Experimental results

Cs2U4O12 (α, rhombohedral, calculated from X-ray cell) | experimental | density 7.107 g/cm³
Th(MoO4)2 (Pbca, β (orthorhombic, low-temperature)) | experimental | density 5.01 g/cm³
Fe2O3 (powder, γ) | experimental | density 4.8 g/cm³
NiSO4(H2O)6 (C2/c, nickel-hexahydrite, calculated from X-ray cell) | experimental | density 2.037 g/cm³